Reported measurements

As measured, EuO(OH) (monoclinic) is found to have a monoclinic angle β of 108.9 °.

As measured, Li2SnSe3 (monoclinic) is found to have a monoclinic angle β of 120.96 °.

Cd2P3Cl (powder) was studied experimentally, and its monoclinic angle β equals 100.8 °.

NbS3 (triclinic, triclinic cell, alpha = gamma = 90 deg) was studied experimentally, and its monoclinic angle β equals 97.17 °.

As measured, Ba2PrBiO6 (polycrystal, monoclinic B-site ordered double perovskite) is found to have a monoclinic angle β of 89.73 °.

As measured, Pb6Bi2S9 (aschamalmite) is found to have a monoclinic angle β of 91 °.

K2(H2PO4)(H3P2O7) (monoclinic) was studied experimentally, and its monoclinic angle β equals 99.85 °.

As measured, K(VO)V(HPO4)3(H2O)2 (P2_1/n setting) is found to have a monoclinic angle β of 96.12 °.

Ga2Se3 (monoclinic, ordered vacancies) was studied experimentally, and its monoclinic angle β equals 108.84 °.

MnBe(PO4)(OH) (väyrynenite) was studied experimentally, and its monoclinic angle β equals 102.7 °.

As measured, Pb2Pd(SeO3)2Cl2 (monoclinic) is found to have a monoclinic angle β of 124.7 °.

CaMgB6O11(H2O)11 (inderborite) was studied experimentally, and its monoclinic angle β equals 90.8 °.

Ca2SiO4 (β (monoclinic), stabilised with 0.25% Cr2O3) was studied experimentally, and its monoclinic angle β equals 94.6 °.

Li2B2(O2)2(OH)4 was studied experimentally, and its monoclinic angle β equals 97.98 °.

As measured, HfS3 is found to have a monoclinic angle β of 97.38 °.

As measured, Gd3Fe28.246Mo0.754 (Nd3(Fe,Ti)29 type) is found to have a monoclinic angle β of 97 °.